## NdMn2
Measured results
Curie-Weiss temperature: -90 K

## CrSb (hexagonal, approximate)
Measured results
Curie-Weiss temperature: -1000 K

## EuRu4P12 (Im-3, filled skutterudite, Curie-Weiss fit above 50 K, along [100])
Measured results
Curie-Weiss temperature: 20 K

## LiMn2O4 (spinel)
Measured results
Curie-Weiss temperature: -164 K

## Nd (hexagonal)
Measured results
Curie-Weiss temperature: -16 K

## Er5Si4
Measured results
Curie-Weiss temperature: 20 K

## NiCl2(H2O)6 (along b, 13.8 to 20.4 K)
Measured results
Curie-Weiss temperature: -8.37 K

## Ni (fcc)
Measured results
Curie-Weiss temperature: 649 K

## CeCu4Ga
Measured results
Curie-Weiss temperature: -26 K

## Cu0.897Mn0.103 (annealed spin-glass alloy, Curie-Weiss fit between T0 and 2T0)
Measured results
Curie-Weiss temperature: 9 K

## PuF4 (ZrF4 type)
Measured results
Curie-Weiss temperature: -270 K

## PbTe (film, defect-related magnetism, sample-dependent, laser-deposited film)
Measured results
Curie-Weiss temperature: 5.31 K

## DyNiAl (Fe2P type)
Measured results
Curie-Weiss temperature: 30 K

## Tb2(SO4)3 (Curie-Weiss fit 293-673 K)
Measured results
Curie-Weiss temperature: -2.3 K

## MnF2 (fit above 90 K)
Measured results
Curie-Weiss temperature: -92 K

## Gd3Mn2GaGe2O12 (Ia-3d, ceramic, garnet, linear extrapolation from above 35 K)
Measured results
Curie-Weiss temperature: -8 K

## LuCoSn (Pnma, TiNiSi type)
Measured results
Curie-Weiss temperature: 31 K

## TbRh2Si2 (Curie-Weiss fit 150-300 K, along a)
Measured results
Curie-Weiss temperature: -70 K

## CeAg2Si2
Measured results
Curie-Weiss temperature: -36 K

## Li0.8Cr0.8Ni0.4O2 (R-3m, α-NaFeO2 type)
Measured results
Curie-Weiss temperature: -161 K

## Nd2Se3
Measured results
Curie-Weiss temperature: -33 K

## MnFeF5(H2O)2 (powder)
Measured results
Curie-Weiss temperature: -267 K

## U2Ga3 (orthorhombic, fit below 250 K)
Measured results
Curie-Weiss temperature: 19 K

## UMn2Ge2 (I4/mmm, ThCr2Si2 type)
Measured results
Curie-Weiss temperature: 400 K

## Sc2MnIr5B2
Measured results
Curie-Weiss temperature: 184 K

## Tm (fit over 60-300 K)
Measured results
Curie-Weiss temperature: 20 K

## NpS (Fm-3m, NaCl type)
Measured results
Curie-Weiss temperature: -150 K

## CoTiO3 (R-3, ilmenite)
Measured results
Curie-Weiss temperature: -15 K

## PuSb2 (Cmce, LaSb2 type)
Measured results
Curie-Weiss temperature: -12 K

## UTl3 (Pm-3m)
Measured results
Curie-Weiss temperature: -150 K

## (MnCl)LaNb2O7 (polycrystal)
Measured results
Curie-Weiss temperature: -145.7 K

## Mn0.005Ag0.995 (approximate, spin-glass alloy)
Measured results
Curie-Weiss temperature: 1 K